Experimental results

MgO (Fm-3m, periclase, specific gravity) by measurement -> density 3.58 g/cm³
NaCaB5O9(H2O)8 (ulexite) by measurement -> density 1.963 g/cm³
RhBi2 (β) by measurement -> density 11.4 g/cm³
Mg(AlH4)2 by measurement -> density 1.1 g/cm³